Measured properties

Experiments find that GaN (n-type, with Ti) has a Schottky barrier for electrons of 0.57 eV.